| formula | monoclinic angle β [°], measured |
|---|---|
| Pb2SO5 (monoclinic) | 115.9 |
| RuPSe (arsenopyrite type, 298 K) | 111.6 |
| InPb(PO4)(PO3(OH)) (monoclinic) | 109.5 |
| Na2K4Te2O8(OH)2(H2O)14 | 93 |
| Mg3(PO4)2(H2O)8 (bobierrite) | 105.01 |
| Cu2S (chalcocite) | 116.35 |
| Pu (α, mP16, 298 K) | 101.78 |
| SiO2 (coesite, 298 K) | 120 |
| NaAl(SiO3)2 (jadeite, diopside type) | 107.5 |
| Ag0.5V0.5PS3 | 106.62 |
| FeH2P3O10(H2O) (C2/c setting) | 112.1 |
| (H3O)Ce(SO4)2(H2O) | 96.53 |
| S (β) | 95.9 |
| MnZn2(OH)2SiO4 (hodgkinsonite) | 95.5 |
| TlSb5S8 (parapierrotite, synthetic) | 91.96 |
| Zn3(PO4)2 (α) | 105.13 |
| BaCdAlF7 (BaMnGaF7 type) | 91.84 |
| FeOOH (ε, manganite type) | 90 |
| Fe2(SO4)3(H2O)7 (kornelite) | 97 |
| Pt3Te4 (Pt3Te4 type, monoclinic) | 101.03 |
| Ru(SO3H)2(NH3)4 | 115.3 |
| NpO2B8O11(OH)4 | 90.766 |
| Li2Fe0.8Mn0.2SiO4 (monoclinic P21/n) | 99.17 |
| LaCrS3 (monoclinic) | 95.3 |
| Ag2CO3 (monoclinic) | 92.7 |
| K6Si2Te6 (monoclinic) | 117.34 |
| Ca2Mn2Si4O11(OH)4(H2O)2 (ruizite, A2 setting) | 91.34 |
| Li2MnO3 | 109.4 |
| KAuBr4(H2O)2 | 94.31 |
| Li(UO2)B5O9(H2O) | 89.996 |
| Na2CsP3O9(H2O)2 | 102.31 |
| MoCl3.08 (β-MoCl3) | 91 |